Experimental results

By experiment, one obtains for Co2SiO4 (olivine, 298 K) an elastic constant C11 of 307.8 GPa.
By experiment, one obtains for K2Pt(CN)4Br0.3(H2O)3 (first sound, protonated, tetragonal, 290 K) an elastic constant C11 of 35.2 GPa.
By experiment, one obtains for Pb an elastic constant C11 of 49.5 GPa.
By experiment, one obtains for Be (hexagonal, adiabatic, 300 K) an elastic constant C11 of 292.3 GPa.